In the laboratory, Nb shows a superconducting temperature of 9.22 K. In the laboratory, MoC (hexagonal) shows a superconducting temperature of 9.26 K. According to lab measurements, OsZrP has a superconducting temperature of 7.4 K. In the laboratory, ErRh4B4 (polycrystal, upper transition of reentrant superconductor) shows a superconducting temperature of 8.7 K. In the laboratory, Nb (approximate) shows a superconducting temperature of 9.5 K. According to lab measurements, Cd (polycrystal, hexagonal) has a superconducting temperature of 0.515 K. In the laboratory, LaPt4Ge12 (Im-3, filled skutterudite) shows a superconducting temperature of 8.3 K. In the laboratory, Y0.5Nd0.5SrBaCu3O6.94 (polycrystal, orthorhombic perovskite, oxygen-annealed only) shows a superconducting temperature of 78.86 K. In the laboratory, Na0.80(NH3)0.60Fe1.86Se2 (ammonia-poor phase II) shows a superconducting temperature of 45 K. In the laboratory, CaPb3 (Pm-3m, L1_2) shows a superconducting temperature of 0.4 K. According to lab measurements, La3S4 (ambient pressure, sample with steepest pressure dependence) has a superconducting temperature of 8.3 K. In the laboratory, Nd1.85Ce0.15CuO4 (film, oxygen content 4-delta, before further oxygen depletion) shows a superconducting temperature of 19 K. In the laboratory, V0.3Re0.7 (Pm-3n, A15) shows a superconducting temperature of 8.4 K. According to lab measurements, V3Si (Pm-3n, A15, unirradiated, annealed at 1400 C) has a superconducting temperature of 16.49 K. In the laboratory, BiRh (P63/mmc, NiAs type) shows a superconducting temperature of 2.2 K. According to lab measurements, LaO0.5F0.5BiS2 (not bulk superconductivity) has a superconducting temperature of 2.5 K.